Measured properties

Researchers measured SrCl2 (Fm-3m, fluorite, isothermal, 300 K) and found that its bulk modulus is 37 GPa.